Measured properties

[lab-measured] NaCl (film, at 57000 nm): extinction coefficient = 5.3
[lab-measured] Au (at 193 nm): extinction coefficient = 1.2
[lab-measured] Be (at 12000 nm, 298 K): extinction coefficient = 50
[lab-measured] Au (at 650 nm, 298 K): extinction coefficient = 3.1